Measured properties

- KBF4 (at 589 nm, greatest principal value, 298 K): refractive index (lab-measured) 1.3
- BaMg(CO3)2 (R32, at 589 nm, norsethite, along c): refractive index (lab-measured) 1.5
- NaCa2Al5Si5O20(H2O)6 (at 589 nm, thomsonite, middle principal value): refractive index (lab-measured) 1.5
- CaMgPO4F (at 589 nm, isokite, natural mineral, about 1.6 wt% SrO, least principal value): refractive index (lab-measured) 1.6
- GaAs (at 5000 nm): refractive index (lab-measured) 3.3
- SiO2 (amorphous, infrared window material): refractive index (lab-measured) 1.4
- SiO2 (at 336564 nm, quartz, at 29.712 cm-1): refractive index (lab-measured) 2.1
- Al (film, at 1100 nm, typical value for PVD metal): refractive index (lab-measured) 1
- MgO (at 2000 nm): refractive index (lab-measured) 1.7
- Na6(SO4)2FCl (at 589 nm, sulphohalite): refractive index (lab-measured) 1.5
- PbS (n_infinity, electronic long-wavelength limit): refractive index (lab-measured) 4.1
- Bi4Ge3O12 (scintillator crystal): refractive index (lab-measured) 2.1
- KH2PO4 (at 694 nm, along c, 298 K): refractive index (lab-measured) 1.5
- YVO4 (at 633 nm, tetragonal, along c): refractive index (lab-measured) 2.2
- Mg3B7O13Cl (at 589 nm, boracite, least principal value): refractive index (lab-measured) 1.7
- (NH4)2BeF4 (middle principal value): refractive index (lab-measured) 1.4
- Sc(NO3)3(H2O)4 (at 589 nm, greatest principal value): refractive index (lab-measured) 1.6
- CaWO4 (at 589 nm, scheelite, along c): refractive index (lab-measured) 1.9
- LiNbO3 (at 420 nm, in the basal plane, 298 K): refractive index (lab-measured) 2.4
- CaSO4 (Cmcm, at 686.7 nm, anhydrite, least principal value): refractive index (lab-measured) 1.6
- SrTiO3 (at 1529.52 nm, cubic): refractive index (lab-measured) 2.3
- H2Ca5(AsO4)4(H2O)5 (at 589 nm, middle principal value): refractive index (lab-measured) 1.6
- TlCl (at 10600 nm): refractive index (lab-measured) 2.2
- Ge (at 488 nm, 298 K): refractive index (lab-measured) 4.3
- BaF2 (at 3000 nm): refractive index (lab-measured) 1.5
- SiO2 (amorphous, at 1-1.5 um wavelength): refractive index (lab-measured) 1.5
- Ca(UO2)4(PO4)2(OH)4(H2O)6 (at 589 nm, middle principal value): refractive index (lab-measured) 1.7
- LiNbO3 (optical range, approximate, along c): refractive index (lab-measured) 2.1
- ZnO (film): refractive index (lab-measured) 1.9
- SiO2 (amorphous, film, grown in steam): refractive index (lab-measured) 1.5
- Tl2Mn(SeO4)2(H2O)6 (at 589 nm, least principal value): refractive index (lab-measured) 1.6
- MgHAsO4(H2O)7 (at 589 nm, roesslerite, greatest principal value): refractive index (lab-measured) 1.6